Reported measurements

[experimental] SrFe2As1.3P0.7 (I4/mmm, ThCr2Si2 type): superconducting temperature = 33 K
[experimental] Ta34Nb33Hf8Zr14Ti11 (bcc, zero magnetic field): superconducting temperature = 7.3 K
[experimental] YBa2(Cu0.98Al0.02)3O7 (transition midpoint): superconducting temperature = 88 K
[experimental] Y2C3 (low-Tc phase): superconducting temperature = 10 K
[experimental] La0.5Y0.5FeAsO0.6: superconducting temperature = 43.1 K
[experimental] HoMo6S8 (upper critical temperature, re-entrant superconductor): superconducting temperature = 1.2 K
[experimental] Tl2Ba2Ca2Cu3O10 (film, 2223, highest reached): superconducting temperature = 125 K
[experimental] YbBa2Cu3O7 (onset; nominal O7): superconducting temperature = 93 K
[experimental] V3Si (Pm-3n, A-15, approximate): superconducting temperature = 17 K
[experimental] Y2Rh3Si5 (Ibam, U2Co3Si5 type): superconducting temperature = 2.7 K
[experimental] YBa2Cu3O6.4 (film, approximate; 1200 A epitaxial film on MgO; oxygen content estimated from lattice parameter): superconducting temperature = 50 K
[experimental] YSr2Cu3O7 (P4/mmm, highest Tc, O7-delta): superconducting temperature = 63 K
[experimental] YBa2Cu3O7 (film, film on SrTiO3 from all-iodide precursors): superconducting temperature = 90.3 K
[experimental] Bi2Sr2CaCu2O8 (optimally doped with excess oxygen): superconducting temperature = 86 K
[experimental] TlBaLaCuO5 (approximate maximum value): superconducting temperature = 40 K
[experimental] Pt0.5W0.5 (Fm-3m, A1): superconducting temperature = 1.45 K